Reported measurements

formula, source, magnetic order
NiCl2 (hexagonal layer), measured, antiferromagnetic
"Y9Co7 (weak itinerant, coexisting with superconductivity)", measured, ferromagnetic
"Mn (γ, metastable phase, commensurate)", measured, antiferromagnetic
"LaMnO3 (Pnma, orthorhombic perovskite, canted)", measured, antiferromagnetic